[measured] CaSi2 (R-3m, C12 (CaSi2 type), hexagonal axes): unit cell = a = 3.88 Å, c = 30.4 Å
[measured] Mn7SiO12 (I41/acd, braunite): unit cell = a = 9.432 Å, c = 18.703 Å
[measured] Pu2IrGa8 (P4/mmm, Ho2CoGa8 type): unit cell = a = 4.322 Å, c = 11.102 Å
[measured] CsCoCuS2 (I4/mmm): unit cell = a = 3.967 Å, c = 13.833 Å
[measured] LiCd3 (P63/mmc, hcp, disordered): unit cell = a = 3.086 Å, c = 4.899 Å
[measured] Cd3B7O12.65S0.85 (cubic boracite): unit cell = a = 12.484 Å
[measured] InMg (P4/mmm, L1_0, face-centred tetragonal cell): unit cell = a = 4.58 Å
[measured] DyBO3 (vaterite type, orthorhombic cell, possibly hexagonal): unit cell = a = 3.791 Å, b = 6.566 Å, c = 8.84 Å
[measured] Th7S12 (D8k): unit cell = a = 11.04 Å, c = 3.98 Å
[measured] Co2Pu (cF24): unit cell = a = 7.08 Å
[measured] Ba2CrF6 (orthorhombic): unit cell = a = 6.117 Å, b = 5.887 Å, c = 16.2 Å
[measured] Lu2Fe3Si5 (P4/mnc, Sc2Fe3Si5 type): unit cell = a = 10.34 Å, c = 5.375 Å
[measured] AgBiS2 (Fm-3m, NaCl type, cubic, disordered cations, high-temperature phase, 473 K): unit cell = a = 5.682 Å
[measured] Nb0.76Ge0.24 (Pm-3n, A15, as-deposited, partly disordered): unit cell = a = 5.142 Å
[measured] BPO4 (tetragonal): unit cell = a = 4.341 Å, c = 6.653 Å
[measured] Ca10F2(PO4)6 (apatite): unit cell = a = 9.364 Å, c = 6.879 Å